Measured properties

composition	Schottky defect formation energy (measured) [eV]
KBr	2.54
KBr (from defect-model analysis of pure and BaBr2-doped KBr)	2.4
KCl	2.41
KCl	2.5
KCl (approximate experimental value)	2.25
KF	2.72
KI	2.2
LiBr (543 to 813 K)	1.8